Measured properties

Measurements on PdO yield an optical gap of 1.0 eV.
Measurements on LuFeO3 (powder, orthorhombic, UV-visible absorption) yield an optical gap of 2.06 eV.
Measurements on Eu2O3 (Ia-3, film, C-form, UV absorption edge, 298 K) yield an optical gap of 4.48 eV.
By experiment, one obtains for CdTe an optical gap of 1.44 eV.
Measurements on TiO2 (P42/mnm, ceramic, rutile, oxygen-deficient, contains Ti3+, Tauc plot) yield an optical gap of 2.92 eV.
Measurements on Bi4Ti2.9V0.1O12 (Aea2, powder, Aurivillius, VO2 impurity present, nominal composition, diffuse reflectance, 298 K) yield an optical gap of 2.9 eV.
Measurements on ZnSe (film, buffer layer in CIGSS solar cell, quantum efficiency) yield an optical gap of 2.67 eV.
By experiment, one obtains for LiYF4 (host band transition energy) an optical gap of 10.5 eV.
Measurements on Bi24O31Br10 (powder, indirect-type Tauc plot, Br-deficient nanosheets about 85 nm thick, diffuse reflectance) yield an optical gap of 2.33 eV.
Measurements on Te (amorphous, photon energy where absorption coefficient is 100 cm-1, 298 K) yield an optical gap of 0.62 eV.
By experiment, one obtains for CdS (P63mc, wurtzite, absorption edge for E perpendicular to c, photoconductivity spectra, in the basal plane, 4.2 K) an optical gap of 2.58 eV.
By experiment, one obtains for CuSbS2 (film, direct, p-type, earlier films reacted at 400 C) an optical gap of 1.52 eV.
By experiment, one obtains for SnS (film, orthorhombic, indirect, chemical bath deposited) an optical gap of 1.33 eV.
Measurements on SnS (film, direct, 5% Cu-doped, pulsed laser deposited) yield an optical gap of 2.23 eV.
Measurements on ZnSe (film, chemical bath deposited) yield an optical gap of 2.85 eV.
By experiment, one obtains for CdGa2S4 (I-4, defect chalcopyrite, direct, optical absorption) an optical gap of 3.25 eV.
By experiment, one obtains for ZnO (P63mc, film, wurtzite, direct; flame CVD film deposited at 100 °C, optical transmission) an optical gap of 3.3 eV.
By experiment, one obtains for Si (300 K) an optical gap of 1.05 eV.
By experiment, one obtains for Ga2O3 (C2/m, film, β, direct allowed, PAMBE film on c-sapphire, Tauc plot) an optical gap of 5.02 eV.
By experiment, one obtains for In2O3 (film, Sn-doped (10 wt% SnO2 target), annealed in N2 at 400 C, Burstein-Moss widened) an optical gap of 4.17 eV.
Measurements on V2O5 (direct forbidden transition fit, E parallel to a, polarized optical absorption, along a) yield an optical gap of 2.36 eV.
By experiment, one obtains for Zn0.5Mg0.5Ga2O4 (spinel, optical absorption) an optical gap of 4.75 eV.